Experimental results

composition	Curie-Weiss temperature (experimental) [K]
Cs3MnCl5 (I4/mcm, Cs3CoCl5 type, fit below 4 K)	-0.9
CuBrLaNb2O7	-5.1